Laboratory data

compound & method & electron mobility [cm²/(V s)] \\
\hline
Al (Hall, 298 K) & experiment & 10.1 \\
InP (F-43m, zinc blende, intrinsic or lightly doped, 300 K) & experiment & 4600 \\
Cd0.7Hg0.3Te (5e+14 carriers per cm³, n-type, undoped, THM-grown, 300 K) & experiment & 1000 \\
Li (Hall) & experiment & 20 \\
SnO2 (film, 1.3e+20 carriers per cm³, undoped, CVD, Hall) & experiment & 12.8 \\
Si (film, 5.8e+20 carriers per cm³, phosphorus-doped polycrystalline PECVD film, Hall) & experiment & 11.35 \\
Si (5.6e+15 carriers per cm³, majority carriers, n-type Czochralski, dopant-compensated) & experiment & 285 \\
GaAs (n-type sulfur-implanted layer, dose 2e13 cm-2, annealed 2-3 h at 850 C, Hall) & experiment & 5000 \\
GaSb (film, 9.7e+15 carriers per cm³, Se-doped n-type, apparent carrier density, multi-valley conduction, Hall, 295 K) & experiment & 3200 \\
In0.498Ga0.502P (film, epitaxial, lattice matched to GaAs, Hall, 300 K) & experiment & 3220 \\
ScN (film, 5.1e+20 carriers per cm³, n-type, polycrystalline layer, Hall) & experiment & 38 \\
Sn (α (cubic), 300 K) & experiment & 2500 \\
ZnO (film, 1e+17 carriers per cm³, n-type, PLD film grown at 650 C and 40 mTorr oxygen, Hall) & experiment & 16.1 \\
SiC (hexagonal, c = 1.5117 nm) & experiment & 480 \\
ZnO (6.6e+17 carriers per cm³, hexagonal, hydrothermal, n-type, along c, Hall) & experiment & 96 \\
Ge (Fd-3m, diamond, 77 K) & experiment & 35000 \\
InP (pure, 300 K) & experiment & 6000 \\
Si (impurity-free, nondegenerate, Hall, 300 K) & experiment & 1300 \\
Hg0.91Mn0.09Te (3e+16 carriers per cm³, optical mobility from free-carrier fit, 295 K) & experiment & 49000 \\
AlN (film, 1.8e+15 carriers per cm³, n-type, Si-doped, dislocation density 1e9 cm-2, 300 K) & experiment & 125 \\
GaAs (3.6e+07 carriers per cm³, undoped semi-insulating LEC, Hall) & experiment & 7066 \\
ZnS & experiment & 160 \\
InSb (6.7e+15 carriers per cm³, n-type, along [112], Hall, 77 K) & experiment & 168000 \\
SnS2 & experiment & 50 \\
ZnO (film, heavily Ga-doped, polycrystalline, arc-discharge deposited at 200 C, Hall) & experiment & 25.4 \\
Hg0.838Cd0.162Te (9.2e+15 carriers per cm³, n-type, 77 K) & experiment & 350000 \\
BaSnO3 (Pm-3m, 8e+19 carriers per cm³, cubic perovskite, La-doped, n-type, 298 K) & experiment & 300 \\
Mg2Ge (lightly doped, 300 K) & experiment & 530 \\
ZnO (film, 2.8e+16 carriers per cm³, on PET plastic) & experiment & 19.82 \\
In0.53Ga0.47As (1e+17 carriers per cm³, n-type, carriers is donor doping, 300 K) & experiment & 7000 \\
SiC (4H, Hall, 300 K) & experiment & 981 \\
SrTiO3 (electron-doped, approximate value, Hall, 298 K) & experiment & 6 \\